Laboratory data

- PaOS (tetragonal): unit cell (measured) a = 3.832 Å, c = 6.704 Å
- Na3Pb2(SO4)3Cl (hexagonal, 873 K): unit cell (measured) a = 9.96 Å, c = 7.26 Å
- HfSe2 (P-3m1, CdI2 type): unit cell (measured) c = 6.159 Å
- Cs2(UO2)2(SO4)3 (P-421m): unit cell (measured) a = 9.62 Å, c = 8.13 Å
- In4Te3 (In4Se3 type, orthorhombic): unit cell (measured) a = 15.63 Å, b = 12.756 Å, c = 4.441 Å
- Sr2VO4 (polycrystal, tetragonal): unit cell (measured) a = 3.834 Å, c = 12.57 Å
- GdLu3S6 (monoclinic): unit cell (measured) a = 10.915 Å, b = 11.18 Å, c = 3.902 Å
- Al2Au (cF12): unit cell (measured) a = 6 Å
- InSe (γ): unit cell (measured) c = 24.95 Å
- SrMg2Ga2N4 (tetragonal, 173 K): unit cell (measured) a = 8.293 Å, c = 3.358 Å
- ScRu2 (P63/mmc, MgZn2 type (C14)): unit cell (measured) a = 5.195 Å, c = 8.525 Å
- LaNi3.55Co0.75Mn0.4Al0.3: unit cell (measured) c = 4.03 Å
- LiMnInF6 (hexagonal, LiFeInF6 type): unit cell (measured) a = 8.86 Å, c = 4.785 Å
- Al8C7Si (P63/mmc, hexagonal): unit cell (measured) a = 3.313 Å, c = 19.242 Å
- FeCaAlS(OH)5 (vyalsovite): unit cell (measured) a = 14.2 Å, b = 20.98 Å, c = 5.496 Å
- UNiAlH2.3 (P-62m, ZrNiAl type): unit cell (measured) a = 7.181 Å, c = 3.988 Å